formula, source, vacancy migration energy [kcal/mol]
"NaBr (anion vacancy, for Br)", experimental, 27
"BaF2 (anion vacancy, for F)", experimental, 13